{"formula": "WOBr4", "source": "lab-measured", "formation enthalpy [kcal/mol]": -139.2}
{"formula": "RhHg4.63", "source": "lab-measured", "formation enthalpy [kcal/mol]": -25}
{"formula": "OsO4 (298 K)", "source": "lab-measured", "formation enthalpy [kcal/mol]": -94}
{"formula": "Fe3C (298 K)", "source": "lab-measured", "formation enthalpy [kcal/mol]": 5.4}
{"formula": "Fe2SiO4 (298 K)", "source": "lab-measured", "formation enthalpy [kcal/mol]": -353.85}
{"formula": "LaAl2 (298 K)", "source": "lab-measured", "formation enthalpy [kcal/mol]": -36.1}
{"formula": "CuFeO2 (298 K)", "source": "lab-measured", "formation enthalpy [kcal/mol]": -122.5}
{"formula": "FeCO3", "source": "lab-measured", "formation enthalpy [kcal/mol]": -172.8}